Band gap
- Li2GeO3: 6.0 eV
- Sr2CdGe2OS6: 3.13 eV
- TaGe2: 0 eV
- GeFe2O4: 2.3 eV